As measured, Mo (physisorption, for Xe) is found to have a heat of adsorption of 8 kcal/mol.